{"formula": "NiS (P63/mmc, B8_1 (NiAs type), quenched from 700 K)", "source": "experimental", "magnetic order": "antiferromagnetic"}
{"formula": "Mn3Ga (tetragonal)", "source": "experimental", "magnetic order": "ferrimagnetic"}
{"formula": "CrAs (F-43m, film, zincblende, MBE film on GaAs(001), 298 K)", "source": "experimental", "magnetic order": "ferromagnetic"}
{"formula": "Fe2B", "source": "experimental", "magnetic order": "ferromagnetic"}
{"formula": "Ag2NiCrF7", "source": "experimental", "magnetic order": "ferrimagnetic"}
{"formula": "ErCo2B2 (I4/mmm, ThCr2Si2 type)", "source": "experimental", "magnetic order": "antiferromagnetic"}
{"formula": "TbCd (Pm-3m, CsCl type, sample with excess rare earth)", "source": "experimental", "magnetic order": "ferromagnetic"}
{"formula": "ErRh4B4 (CeCo4B4 type)", "source": "experimental", "magnetic order": "ferromagnetic"}
{"formula": "Eu2Mg17", "source": "experimental", "magnetic order": "antiferromagnetic"}
{"formula": "CrTe2 (P-3m1, monolayer, 1T, zigzag order, MBE-grown)", "source": "experimental", "magnetic order": "antiferromagnetic"}
{"formula": "PtMn (face-centred tetragonal)", "source": "experimental", "magnetic order": "antiferromagnetic"}
{"formula": "TbMnO3 (perovskite)", "source": "experimental", "magnetic order": "antiferromagnetic"}
{"formula": "Sr2YRuO6 (ordered perovskite, Type I, bulk)", "source": "experimental", "magnetic order": "antiferromagnetic"}
{"formula": "FeMoO4 (high-pressure modification (triclinically distorted NiWO4 type))", "source": "experimental", "magnetic order": "antiferromagnetic"}
{"formula": "CsCuCl3", "source": "experimental", "magnetic order": "antiferromagnetic"}
{"formula": "Ce3Al11 (La3Al11 type, modulated phase below 3.2 K; ferromagnetic between 3.2 and 6.2 K)", "source": "experimental", "magnetic order": "antiferromagnetic"}